Experimental results

Measurements on MgBr2 (CdI2 type, 298 K) yield a formation enthalpy of -123.7 kcal/mol.